- CoF2: cohesive energy (lab-measured) 4.4 eV per atom